Ca (Fm-3m, fcc, 298 K) was studied experimentally, and its heat capacity equals 26.2 J/(mol K).